Experiment gives SiC (R3m, 21R) a unit cell of a = 3.08 Å, c = 52.89 Å.
Experiments find that Sr3Ho(PO4)3 (I-43d, powder, eulytite) has a unit cell of a = 10.1 Å.
Experiment gives Pr (P63/mmc, polycrystal, α (hexagonal close-packed), 295 K) a unit cell of a = 3.67 Å, c = 11.83 Å.
Experiments find that Dy3Ni7B2 (P63/mmc, 298 K) has a unit cell of a = 5.08 Å.
Experiment gives NaZn(OH)MoO4 a unit cell of a = 7.85 Å, b = 9.29 Å, c = 6.15 Å.
Experiment gives Ho2Pb(SiS4)2 (powder) a unit cell of a = 8.84 Å, c = 25.96 Å.
Experiments find that CdSe (cubic) has a unit cell of a = 6.05 Å.
Experiments find that V2O5 (orthorhombic, axis setting with b = 4.37 A, 300 K) has a unit cell of a = 11.51 Å, b = 4.37 Å, c = 3.56 Å.
Experiments find that Co(OH)2 (α, unstable modification) has a unit cell of a = 3.1 Å, c = 8 Å.
Experiment gives Mn1.01CoGe0.99 (powder, TiNiSi type, 298 K) a unit cell of a = 5.94 Å, b = 3.82 Å, c = 7.05 Å.
Experiment gives PrNi2B2C (I4/mmm, 298 K) a unit cell of a = 3.71 Å.
Experiment gives NbC (fcc) a unit cell of a = 4.46 Å.
Experiment gives Nd0.5Sr0.45Na0.05MnO3 (polycrystal, orthorhombic perovskite, Pbnm, 300 K) a unit cell of a = 5.46 Å, b = 5.46 Å, c = 7.65 Å.
Experiment gives Na2Ti3O7 (monoclinic) a unit cell of a = 9.13 Å, b = 3.8 Å, c = 8.56 Å.
Experiment gives Na5.71U2.29F14.87 (tetragonal, Na3UF7 type) a unit cell of a = 5.5 Å, c = 11.01 Å.
Experiments find that KAlSi2O6 (high leucite, cubic, high-temperature form) has a unit cell of a = 13.43 Å.
Experiment gives Eu1.85Ce0.15CuO4 (I4/mmm, T', slightly oxygen deficient (O4-y)) a unit cell of a = 3.91 Å, c = 11.84 Å.
Experiments find that KLi2AlSi4O10F2 (polylithionite-1M, 298 K) has a unit cell of a = 5.19 Å, b = 8.97 Å, c = 10.03 Å.
Experiments find that Li3FeF6 (β (β-Li3VF6 type)) has a unit cell of a = 14.42 Å, b = 8.67 Å, c = 10.05 Å.
Experiment gives (Fe0.76Zn0.24)3(PO4)2 (sarcopside) a unit cell of a = 10.4 Å, b = 4.77 Å, c = 6.01 Å.
Experiments find that YMnO3 (powder, orthorhombic perovskite) has a unit cell of a = 5.84 Å, b = 7.36 Å, c = 5.26 Å.
Experiment gives Mn4Zn3(CO3)2(OH)10 (loseyite) a unit cell of b = 5.51 Å.
Experiments find that MgCr2O4 (Fd-3m, spinel) has a unit cell of a = 8.33 Å.
Experiment gives CdI2 (α) a unit cell of a = 4.24 Å, c = 6.84 Å.